The conduction band of Li2EuGeS4 lies about 2.54 eV above its valence band.

The band gap in lithium orthothiostannate (Li4SnS4) amounts to about 3.54 eV.